{"formula": "Bi2Te3 (lattice part, in the basal plane)", "source": "measured", "thermal conductivity [W/(m K)]": 1.4}
{"formula": "Sr (300 K)", "source": "measured", "thermal conductivity [W/(m K)]": 35}
{"formula": "Y (along c, 80 K)", "source": "measured", "thermal conductivity [W/(m K)]": 24}
{"formula": "Ge (293 K)", "source": "measured", "thermal conductivity [W/(m K)]": 55}